- Ba8Ni3.8Si42.2 (type-I clathrate, calorimetric): Debye temperature (experimental) 431 K
- KCl0.4Br0.6 (elastic): Debye temperature (experimental) 190 K
- LiF: Debye temperature (experimental) 735 K
- Ce (α, calorimetric): Debye temperature (experimental) 179 K
- K (calorimetric, 0 K): Debye temperature (experimental) 89 K
- Si (Fd-3m, diamond): Debye temperature (experimental) 643 K
- Nb (cubic, elastic, 0 K): Debye temperature (experimental) 277 K
- Al63.5Cu24.5Fe12 (3/2 approximant): Debye temperature (experimental) 583 K
- Eu (Im-3m, bcc, 0 K): Debye temperature (experimental) 127 K
- TeO2 (tetragonal, Hill average of measured single-crystal constants, elastic, 293 K): Debye temperature (experimental) 250 K
- Na (mostly from low-temperature calorimetry): Debye temperature (experimental) 158 K
- HfC (per gram-atom basis, average or preferred value, calorimetric): Debye temperature (experimental) 549 K
- Hg (solid, from low-temperature T^3 heat capacity, calorimetric): Debye temperature (experimental) 72 K
- Sr8Ga16Si10Ge20 (type-I clathrate, calorimetric): Debye temperature (experimental) 315 K
- KBr (Fm-3m, NaCl structure, elastic, 298 K): Debye temperature (experimental) 172 K
- Nb0.25Ti0.75 (0 K): Debye temperature (experimental) 239 K
- Er (at T about half the Debye temperature, calorimetric): Debye temperature (experimental) 165 K
- Se (from measurements near half the Debye temperature): Debye temperature (experimental) 150 K
- Cu2GeSe3: Debye temperature (experimental) 168 K
- Pb (fcc, approximate): Debye temperature (experimental) 96 K
- LiF (Debye fit near T/theta = 0.3, calorimetric): Debye temperature (experimental) 680 K
- NbC0.48 (ε-Fe2N type, computed per mole of metal atoms only, calorimetric): Debye temperature (experimental) 464 K
- Zn (Debye fit near T/theta = 0.3, calorimetric): Debye temperature (experimental) 250 K
- Au (Bloch-Grüneisen fit over lower temperatures, resistivity): Debye temperature (experimental) 175 K
- LaFe4As12 (Im-3, filled skutterudite, Debye term for 16 Fe4As12 atoms, La as Einstein oscillator, calorimetric): Debye temperature (experimental) 373 K
- ZnO (wurtzite, 300 K): Debye temperature (experimental) 400 K
- Sn (white): Debye temperature (experimental) 195 K
- KCl (low-temperature limit, T^3 region, calorimetric): Debye temperature (experimental) 233 K
- Mg (mean value): Debye temperature (experimental) 318 K
- Au (from heat capacity at T near half the Debye temperature, calorimetric): Debye temperature (experimental) 185 K
- Os (from low-temperature heat capacity, calorimetric): Debye temperature (experimental) 500 K
- Ba8Ag4.4Ge41.3 (diffraction): Debye temperature (experimental) 261 K